composition	hole mobility (experimental) [cm²/(V s)]
Sb2Te3 (rhombohedral)	275
CuFeO2 (film, p-type, sol-gel film annealed at 700 C)	0.7
PbS (Fm-3m, NaCl type, limited by polar optical scattering)	620
GaSb (1e+17 carriers per cm³, p-type, typical value, Hall, 300 K)	680
Ge (at 3000 gauss, conductivity below 0.2 S/cm, Hall, 300 K)	3400
InSb (298 K)	1000
Si0.38Ge0.62 (film, 1.4e+19 carriers per cm³, polycrystalline CVD film, boron-doped p-type, annealed at 450 C, Hall, 298 K)	8.23
ZnSe (2.7e+09 carriers per cm³, p-type, Li-doped)	23
SiC (hexagonal (α), p-type, Al- or B-doped, 1e17-1e18 holes per cm3, 300 K)	50
C (300 K)	1600
CdSe (hexagonal (α))	75
AlSb (purest available material, drift, 300 K)	400